Values from experiment

| composition | monoclinic angle β [°], experimental |
|---|---|
| H2O (ice V, 98 K) | 109.2 |
| Ag2S (acanthite) | 124 |
| CaZnSiO4(H2O) (clinohedrite) | 103.9 |
| Ca3MgSi2O8 (merwinite) | 92 |
| Na2Co(CNS)4(H2O)8 (julienite, monoclinic cell) | 91.63 |
| Ca2Al(PO4)2OH (bearthite, monoclinic) | 112.3 |
| La0.85Tb0.15NbO4 (powder, monoclinic) | 94.092 |
| Al2Si2O5(OH)4 (dickite, 298 K) | 103.58 |
| Li4FeSbO6 | 109.49 |
| Cu(HPO3H)2 | 99.722 |
| Sr2BiNdO6 (ordered perovskite-type, monoclinic) | 90.19 |
| Mg3Si4O10(OH)2 (talc) | 100 |
| Na4Ni7(PO4)6 | 104.87 |
| CaCuAlSi2O6(OH)3 (papagoite) | 100.6 |
| EuI2 (EuI2 type (monoclinic)) | 98 |
| CsTmP2O7 | 104.18 |
| RbEuGeS4 (monoclinic) | 108.65 |
| V3O5 (monoclinic) | 138.83 |
| Zn2MnSiO4(OH)2 (hodgkinsonite) | 95.25 |
| Fe2Al9Si4O22(OH)2 (staurolite, 298 K) | 90 |
| Ni50Mn35In15 (monoclinic martensite) | 91.93 |
| NaAl3(PO4)2(OH)4 (brazilianite) | 97.4 |
| CuTe2Cl (monoclinic) | 134.92 |
| MnSO3 (β) | 79.741 |